Reported measurements

By experiment, one obtains for Cs5Eu(N3)8 a unit cell of a = 16.811 Å, b = 16.86 Å, c = 16.964 Å.
Measurements on Th(HAsO4)2(H2O)2 (tetragonal) yield a unit cell of a = 8.17 Å, c = 15.34 Å.